## Pt (absolute, 800 K)
Experimental results
Seebeck coefficient: -14.38 μV/K

## Ni0.74Al0.26 (polycrystal, nominal composition, 300 K)
Experimental results
Seebeck coefficient: 0.8 μV/K

## ZrTe5 (orthorhombic, along a, 298 K)
Experimental results
Seebeck coefficient: 125 μV/K

## Co2TiAl (full-Heusler, 350 K)
Experimental results
Seebeck coefficient: -56 μV/K